Measured properties

Q: What thermal conductivity has been measured for Al2O3 (2073 K)?
A: 7.24 W/(m K).

Q: What thermal conductivity has been measured for Pd (294 K)?
A: 67.5 W/(m K).